Laboratory data

When AlBr3 (298.15 K) is measured, the formation enthalpy is -511 kJ/mol.

When Co2Si (298 K) is measured, the formation enthalpy is -116 kJ/mol.

When As2O3 is measured, the formation enthalpy is -657 kJ/mol.

When B2O3 (B2O3-I (hexagonal)) is measured, the formation enthalpy is -1270 kJ/mol.